composition	linear thermal expansion coefficient (experimental) [10⁻⁶/K]
PbTe (cubic, 300 K)	19.8